Values from experiment

OsO4 (white, 298 K) was studied experimentally, and its formation enthalpy equals -383.7 kJ/mol. As measured, ZnWO4 (monoclinic, 298 K) is found to have a formation enthalpy of -1230.9 kJ/mol. As measured, Se (monoclinic, from thermodynamic cycle, relative to trigonal Se, 298.15 K) is found to have a formation enthalpy of 2.14 kJ/mol. Te8O10(PO4)4 (298 K) was studied experimentally, and its formation enthalpy equals -5844 kJ/mol. As measured, AgCl (cubic, 298 K) is found to have a formation enthalpy of -127 kJ/mol. Co(OH)3 (298 K) was studied experimentally, and its formation enthalpy equals -716.7 kJ/mol. Zn(OH)2 (beta, 298 K) was studied experimentally, and its formation enthalpy equals -641.91 kJ/mol. As measured, ZrN (298 K) is found to have a formation enthalpy of -364.91 kJ/mol. PbS (galena, 298 K) was studied experimentally, and its formation enthalpy equals -98.32 kJ/mol. As measured, EuBr3 (Cmcm, orthorhombic, 298.15 K) is found to have a formation enthalpy of -753.1 kJ/mol. As measured, VO2 (distorted TiO2 type) is found to have a formation enthalpy of -718 kJ/mol. As measured, ZrSiO4 (I41/amd, zircon, 298 K) is found to have a formation enthalpy of -2023.8 kJ/mol.